Reported measurements

[experimental] SiO2 (α-quartz, mean over range, in the basal plane, 273 to 673 K): linear thermal expansion coefficient = 18.5 10⁻⁶/K
[experimental] ZrC (ceramic, mean up to the stated temperature): linear thermal expansion coefficient = 7.6 10⁻⁶/K
[experimental] LiTaO3 (along c): linear thermal expansion coefficient = 4.1 10⁻⁶/K
[experimental] Be2C (ceramic): linear thermal expansion coefficient = 10.62 10⁻⁶/K
[experimental] BN (cubic, 298 to 1173 K): linear thermal expansion coefficient = 4.7 10⁻⁶/K
[experimental] V (1200 K): linear thermal expansion coefficient = 12.7 10⁻⁶/K
[experimental] Pt (293 K): linear thermal expansion coefficient = 8.28 10⁻⁶/K
[experimental] Al (120 K): linear thermal expansion coefficient = 14.553 10⁻⁶/K
[experimental] TiB2 (hexagonal): linear thermal expansion coefficient = 8.1 10⁻⁶/K
[experimental] Ir (298 K): linear thermal expansion coefficient = 6.4 10⁻⁶/K
[experimental] Y (in the basal plane, 1050 K): linear thermal expansion coefficient = 10.1 10⁻⁶/K
[experimental] Mn (α, 10 K): linear thermal expansion coefficient = -0.28 10⁻⁶/K
[experimental] SiO2 (amorphous, fused silica, approximate mean value, 273 to 1273 K): linear thermal expansion coefficient = 0.5 10⁻⁶/K
[experimental] (Yb0.25Y0.25Lu0.25Er0.25)2SiO5 (along b): linear thermal expansion coefficient = 8.07 10⁻⁶/K
[experimental] Sn (I41/amd, β (white tin), along c, 173 K): linear thermal expansion coefficient = 25.7 10⁻⁶/K
[experimental] U (P42/mnm, β, within 667-775 C stability range, along c): linear thermal expansion coefficient = 10.4 10⁻⁶/K